Experimental results

Q: What density has been measured for K0.75Rb0.25Cl (Fm-3m, rock salt, X-ray density, 300 K)?
A: 2.218 g/cm³.